AgBr0.2Cl0.8 | lab-measured | melting point 410 °C
CCl4 | lab-measured | melting point -23 °C
FeS (hexagonal) | lab-measured | melting point 1200 °C
Mn2P | lab-measured | melting point 1330 °C
WClF5 | lab-measured | melting point -34 °C
Ni50Mn30Ga20 (solidus temperature) | lab-measured | melting point 1090 °C
Cu2FeSnS4 (congruent) | lab-measured | melting point 855 °C
BeO (listed as melting or softening temperature) | lab-measured | melting point 2570 °C
CaCl2(H2O)6 (approximate) | lab-measured | melting point 30 °C
PtY | lab-measured | melting point 1600 °C
Nb2C | lab-measured | melting point 3080 °C
POBrCl2 | lab-measured | melting point 13 °C
Bi | lab-measured | melting point 267 °C
CaYAlO4 (I4/mmm, K2NiF4 type, approximate, congruent, Yb-doped) | lab-measured | melting point 1820 °C
GeO2 (trigonal, C8 type) | lab-measured | melting point 1120 °C
HoB6 (cubic) | lab-measured | melting point 2180 °C